Experimental results

Si (heat of atomization from standard state, 298 K) by measurement -> cohesive energy 110 kcal/mol
Hg (solid, enthalpy of sublimation) by measurement -> cohesive energy 15.4 kcal/mol
Tb by measurement -> cohesive energy 92.9 kcal/mol
Au (heat of sublimation at melting point) by measurement -> cohesive energy 85.5 kcal/mol
As (0 K) by measurement -> cohesive energy 69 kcal/mol
Rb (heat of sublimation at 25 C, 298 K) by measurement -> cohesive energy 20.5 kcal/mol
Te by measurement -> cohesive energy 50.34 kcal/mol
Ta (heat of atomization) by measurement -> cohesive energy 185 kcal/mol
GaAs (ZnS type, atomization enthalpy at 298 K, 298 K) by measurement -> cohesive energy 146 kcal/mol
Si (atomization energy) by measurement -> cohesive energy 108.9 kcal/mol
K (heat of atomization, 300 K) by measurement -> cohesive energy 21.5 kcal/mol
Cu (sublimation enthalpy at 298 K, 298 K) by measurement -> cohesive energy 81.5 kcal/mol
SrCl2 by measurement -> cohesive energy 295.2 kcal/mol
SrF2 (Fm-3m, fluorite) by measurement -> cohesive energy 367.1 kcal/mol
La2S3 by measurement -> cohesive energy 683.6 kcal/mol
Cr (heat of atomization at 25 C, 298 K) by measurement -> cohesive energy 95 kcal/mol